Laboratory data

Q: What Schottky barrier for electrons has been measured for GaP (with Cu, 300 K)?
A: 1.2 eV.

Q: What Schottky barrier for electrons has been measured for CdS (n-type, in air, with Ru)?
A: 1.3 eV.

Q: What Schottky barrier for electrons has been measured for CdTe (n-type, air-exposed cleaved surface, approximate, with Al)?
A: 0.9 eV.

Task: give the experimental result for Si ((111) face, n-type, resistively deposited Au contact, with Au).
Answer: Schottky barrier for electrons 0.76 eV

Q: What Schottky barrier for electrons has been measured for Si (n-type, with Ir, 300 K)?
A: 0.77 eV.

Task: give the experimental result for SiC (P63mc, 4H, 5 nm semitransparent Ni, ideality factor 1.074, with Ni, 298 K).
Answer: Schottky barrier for electrons 1.6 eV

Task: give the experimental result for GaAs (n-type FET gate junction, barrier taken as V_B/n in fit with ideality factor n, with Al, 151 K).
Answer: Schottky barrier for electrons 0.83 eV

Task: give the experimental result for Si ((100) face, n-type Si, with PtSi).
Answer: Schottky barrier for electrons 0.85 eV

Q: What Schottky barrier for electrons has been measured for GaAs (film, epitaxial contact, arsenic-rich MBE surface, with Al)?
A: 0.55 eV.

Q: What Schottky barrier for electrons has been measured for ZnO ((000-1) face, longer remote oxygen plasma clean, ideality factor 1.51, with Au, 298 K)?
A: 0.51 eV.

Task: give the experimental result for ZnO (high vacuum-cleaved surface, with Pt).
Answer: Schottky barrier for electrons 0.75 eV

Q: What Schottky barrier for electrons has been measured for PbO (n-type, highest reported value, with In, 300 K)?
A: 0.93 eV.

Task: give the experimental result for CdS (n-type, with Ni, 300 K).
Answer: Schottky barrier for electrons 0.45 eV

Q: What Schottky barrier for electrons has been measured for Si (surface barrier contact, with Au)?
A: 0.8 eV.

Task: give the experimental result for GaAs (n-type, before annealing, with Al).
Answer: Schottky barrier for electrons 0.8 eV

Q: What Schottky barrier for electrons has been measured for In0.52(Al0.5Ga0.5)0.48As (film, with Al)?
A: 0.54 eV.

Q: What Schottky barrier for electrons has been measured for SiC (4H, ideality factor 2.72, with Ni2Si)?
A: 1.4 eV.

Q: What Schottky barrier for electrons has been measured for GaAs (film, 1e+16 carriers per cm³, MOCVD-grown GaAs, metal deposited in UHV, with In)?
A: 0.67 eV.

Task: give the experimental result for MoTe2 (back-gated thin-body transistor contact, with Ni).
Answer: Schottky barrier for electrons 0.35 eV

Q: What Schottky barrier for electrons has been measured for Ge (with Pb, 300 K)?
A: 0.38 eV.

Task: give the experimental result for Al2O3 (film, higher-barrier electrode of Al-Al2O3-Al tunnel structure, oxide 20-40 A, zero bias, no image-force correction, with Al).
Answer: Schottky barrier for electrons 1.8 eV

Task: give the experimental result for Si (n-type, polycrystalline contact, with YSi2).
Answer: Schottky barrier for electrons 0.39 eV

Q: What Schottky barrier for electrons has been measured for CdTe ((110) face, UHV-cleaved, specimen A with deep level near 1 eV, with Au)?
A: 0.67 eV.

Q: What Schottky barrier for electrons has been measured for SiC (4H, n-type, apparent barrier, ideality factor 1.20, with Pd, 800 K)?
A: 2.3 eV.